{"formula": "CaMg(CO3)2 (trigonal, Hill average of single-crystal stiffnesses, 298 K)", "source": "experimental", "transverse speed of sound [km/s]": 4}
{"formula": "Pb (quasi-isotropic, 298 K)", "source": "experimental", "transverse speed of sound [km/s]": 0.85}
{"formula": "V (polycrystal, 293 K)", "source": "experimental", "transverse speed of sound [km/s]": 2.8}
{"formula": "InP (F-43m, zincblende, derived from measured stiffnesses and density, along [111], 300 K)", "source": "experimental", "transverse speed of sound [km/s]": 2.5}
{"formula": "Na0.84Ca0.16Al1.16Si2.84O8 (plagioclase, displacement along [001], along [100])", "source": "experimental", "transverse speed of sound [km/s]": 3}
{"formula": "Mg0.8Fe0.2SiO3 (bronzite (orthopyroxene), displacement along [100], along [001])", "source": "experimental", "transverse speed of sound [km/s]": 4.7}
{"formula": "TeO2 (tetragonal, Hill average from single-crystal constants, 298 K)", "source": "experimental", "transverse speed of sound [km/s]": 1.8}
{"formula": "Fe2.31Mg0.36Ca0.24Mn0.12Al2Si3O12 (Ia-3d, polycrystal, garnet, Hill average from single-crystal data)", "source": "experimental", "transverse speed of sound [km/s]": 4.5}
{"formula": "GaSb (polarised along [1-10], along [110], 293 K)", "source": "experimental", "transverse speed of sound [km/s]": 2.1}
{"formula": "CdTe (F-43m, zincblende, piezoelectrically active TA mode, along [110])", "source": "experimental", "transverse speed of sound [km/s]": 1.9}
{"formula": "Mg2SiO4 (olivine, Hill average of single-crystal constants, 298 K)", "source": "experimental", "transverse speed of sound [km/s]": 5}
{"formula": "SiO2 (amorphous, approximate)", "source": "experimental", "transverse speed of sound [km/s]": 3.8}
{"formula": "NaCl (Fm-3m, halite)", "source": "experimental", "transverse speed of sound [km/s]": 2.6}
{"formula": "W", "source": "experimental", "transverse speed of sound [km/s]": 2.9}
{"formula": "TlCl (Pm-3m, CsCl type, Hill average from single-crystal constants, 298 K)", "source": "experimental", "transverse speed of sound [km/s]": 1.2}
{"formula": "NaCl (isotropic medium value, 298 K)", "source": "experimental", "transverse speed of sound [km/s]": 2.6}
{"formula": "NaF (along [110])", "source": "experimental", "transverse speed of sound [km/s]": 3.2}
{"formula": "ZnS (293 K)", "source": "experimental", "transverse speed of sound [km/s]": 2.4}
{"formula": "MgO (isotropic average from single-crystal moduli, 1000 K)", "source": "experimental", "transverse speed of sound [km/s]": 5.7}
{"formula": "Tl3AsSe3 (polarised along [100] or [010], along c, 293 K)", "source": "experimental", "transverse speed of sound [km/s]": 1.2}
{"formula": "W", "source": "experimental", "transverse speed of sound [km/s]": 2.9}
{"formula": "SiC (ceramic, typical polycrystalline ceramic, density 3.16 g/cm3)", "source": "experimental", "transverse speed of sound [km/s]": 7.6}
{"formula": "GaAs (polarised along <110>, along [111], 300 K)", "source": "experimental", "transverse speed of sound [km/s]": 2.8}
{"formula": "Mn2GeO4 (polycrystal, complex structure, not olivine, bulk density 5.03 g/cm3)", "source": "experimental", "transverse speed of sound [km/s]": 3.7}
{"formula": "MgAl2O4 (Fd-3m, spinel, Hill average from single-crystal elastic constants, 298 K)", "source": "experimental", "transverse speed of sound [km/s]": 5.5}
{"formula": "CsBr (along [111], 293 K)", "source": "experimental", "transverse speed of sound [km/s]": 1.5}
{"formula": "Na0.42Ca0.58Al1.58Si2.42O8 (plagioclase, displacement along [001], along [010])", "source": "experimental", "transverse speed of sound [km/s]": 2.8}
{"formula": "Na0.44Ca0.56Al1.56Si2.44O8 (plagioclase, displacement along [001], along [100])", "source": "experimental", "transverse speed of sound [km/s]": 3.5}
{"formula": "Pd77.5Cu6Si16.5 (amorphous)", "source": "experimental", "transverse speed of sound [km/s]": 1.8}
{"formula": "Sr60Mg18Zn22 (amorphous)", "source": "experimental", "transverse speed of sound [km/s]": 1.6}
{"formula": "H2O (polycrystal, ice)", "source": "experimental", "transverse speed of sound [km/s]": 1.9}
{"formula": "Mg2SiO4 (Pnma, polycrystal, α (olivine), 298 K)", "source": "experimental", "transverse speed of sound [km/s]": 5}